Experimental results

Experiments find that Rb (Im-3m, bcc, 298 K) has a unit cell of a = 5.7 Å. Experiments find that TiTe (NiAs type, simple NiAs-type cell) has a unit cell of c = 6.4 Å.